compound & method & melting point [°C] \\
\hline
Cu (rounded to nearest 100 C) & experiment & 1100 \\
Fe3Al2(SiO4)3 (almandite (garnet), natural mineral, fuses to a glassy mass) & experiment & 1320 \\